When Ca4B4(BO4)(SiO4)3(OH)3(H2O) (bakerite) is measured, the unit cell is a = 4.83 Å, b = 7.6 Å, c = 9.6 Å.

When SiO2 (low quartz, synthetic, colorless, 298 K) is measured, the unit cell is a = 4.91 Å, c = 5.41 Å.

Researchers measured La3Pd23.25B7.93 and found that its unit cell is a = 11.76 Å, b = 10.58 Å, c = 16.07 Å.

Researchers measured Ag5SbSe3.56S0.44 (selenostephanite) and found that its unit cell is a = 7.86 Å, b = 11.84 Å, c = 8.92 Å.